Measured properties

Measurements on SiC (6H, along c) yield a static permittivity of 10.